The forbidden gap of Ti3N4 is 0.93 eV.

The conduction band of CaSiN2 (orthorhombic) lies approximately 4.16 eV above its valence band.